compound	refractive index (measured)
AlO(OH) (at 589 nm, diaspore, greatest principal value)	1.741
ZrSiO4 (at 589 nm, zircon, in the basal plane)	1.925
CaSO4 (Cmcm, at 486 nm, anhydrite, Fraunhofer F line, least principal value, 291 K)	1.5752
BaTiO3 (average over directions)	2.4
KBr (at 24000 nm)	1.47
ZrSiO4 (at 589 nm, zircon, greatest principal value)	1.985
SrVSi2O7 (Cmcm, at 589 nm, haradaite, natural mineral, some Ba and Ca for Sr, middle principal value)	1.721
C (at 350 nm, diamond)	2.49
NaAl4Fe7(PO4)5(PMo12O40)(OH)16(H2O)56 (at 589 nm, paramendozavilite, greatest principal value)	1.72
LiGaO2 (at 1064 nm, middle principal value)	1.7399
AgGaS2 (I-42d, at 2000 nm, in the basal plane)	2.4164
Cu (film, at 1690 nm, evaporated)	0.58
(UO3)2(V2O5)3(H2O)15 (at 589 nm, greatest principal value)	2.057
KGd(SO4)2(H2O) (P21/c, at 488 nm, greatest principal value, 298 K)	1.602
ZrTiO4 (film, at 500 nm)	2.2
(NH4)2PtCl6 (at 589 nm, cubic)	1.8
(UO2)3(AsO4)2(H2O)12 (at 589 nm, troegerite, single listed index)	1.627
MgAl2O4 (at 589 nm, spinel)	1.715
Pt (film, at 650 nm)	2.37
CaF2 (at 200 nm)	1.5
BaNa2Al4Si4O16 (Ibam, at 589 nm, banalsite, greatest principal value)	1.5775
InP (F-43m, zincblende, near band gap energy, 298 K)	3.4
Cu (at 443 nm)	1.17
Ca4Si3O10(H2O)2 (at 589 nm, trabzonite, middle principal value)	1.634
CaSiO3 (at 589 nm, wollastonite (-1T), triclinic, middle principal value)	1.632
Fe0.947O (at 589 nm, wustite)	2.32
RbCa(VO3)3(H2O)5 (at 589 nm, orthorhombic, middle principal value)	1.755
LiAlSi2O6 (at 589 nm, spodumene)	1.67
CdTe (below the absorption edge)	2.75
BaB2O4 (at 354.7 nm, β, along c, 293 K)	1.58
BaCu3(VO4)2(OH)2 (at 589 nm, vésignieite, greatest principal value)	2.08
Ca3Fe2(SiO4)3 (Ia-3d, at 589 nm, andradite, single value)	1.89